Experimental results

Tl2Ba2CaCu1.96Co0.04O8 (ceramic, Tl-2212, nominal cations, 300 K) by measurement -> Seebeck coefficient 2.7 μV/K
MoSi2 by measurement -> Seebeck coefficient -3 μV/K
Nb (1500 K) by measurement -> Seebeck coefficient 3.2 μV/K
Ni0.8Fe0.2 (electrodeposited interconnected nanowire network, 298 K) by measurement -> Seebeck coefficient -36.9 μV/K
Th (1500 K) by measurement -> Seebeck coefficient -10.4 μV/K
ZrC0.756 by measurement -> Seebeck coefficient -2.5 μV/K
Mo (older Pb reference scale, 1600 K) by measurement -> Seebeck coefficient 12.42 μV/K
Fe (99.95% pure, 473 K) by measurement -> Seebeck coefficient 6 μV/K
Cd3(As0.5P0.5)2 (2e+18 carriers per cm³, n-type, zero magnetic field, 90 K) by measurement -> Seebeck coefficient -24.2 μV/K
Mo (100 K) by measurement -> Seebeck coefficient 0.1 μV/K
YNi2B2C (298 K) by measurement -> Seebeck coefficient -4.7 μV/K
InAs0.8P0.2 (polycrystal, n-type, carriers 5e16 to 5e17 per cm3, 613 K) by measurement -> Seebeck coefficient -325 μV/K
Ni (Fm-3m, fcc) by measurement -> Seebeck coefficient -18 μV/K
HfN (298 K) by measurement -> Seebeck coefficient -3 μV/K
CeFe3CoSb12 (Im-3, polycrystal, 4.4e+21 carriers per cm³, filled skutterudite, p-type, 298 K) by measurement -> Seebeck coefficient 106 μV/K
Re (100 K) by measurement -> Seebeck coefficient -1.4 μV/K